{"formula": "KMgF3 (Pm-3m, perovskite)", "source": "measured", "unit cell": "a = 4 Å"}
{"formula": "Co2FeAl (298 K)", "source": "measured", "unit cell": "a = 5.73 Å"}